Measured properties

formula, source, bulk modulus [GPa]
"InSb (from single-crystal elastic constants, 298 K)", experimental, 46.9
"C70 (mcc, 236 K)", experimental, 10.1
"Au (Fm-3m, fcc, 293 K)", experimental, 173.2
"LiF (Fm-3m, NaCl structure, adiabatic, 298 K)", experimental, 67.1
Lu (298 K), experimental, 47.4
"Mn2SiO4 (olivine, adiabatic, 298 K)", experimental, 128
"TiO2 (P42/mnm, rutile)", experimental, 220
"ZnO (P63mc, wurtzite, average computed from measured stiffnesses)", experimental, 132